AgInSnSe4 possesses a band gap of 0.94 eV.

Eu3InP3 exhibits a band gap of 0.5 eV.

What is the band gap of copper indium diselenide? It is 1.02 eV.

In0.7Ga0.3As is a semiconductor. Its band gap is about 0.58 eV.